Experimental results

InOOH (orthorhombic) was studied experimentally, and its unit cell equals a = 5.26 Å, b = 4.56 Å, c = 3.27 Å. As measured, MnWO4 (wolframite, 298 K) is found to have a unit cell of a = 4.834 Å, b = 5.758 Å, c = 4.999 Å. V5Si3 (I4/mcm, W5Si3 type) was studied experimentally, and its unit cell equals a = 9.43 Å. As measured, Nd (P63/mmc, dhcp, 298 K) is found to have a unit cell of a = 3.656 Å, c = 11.798 Å.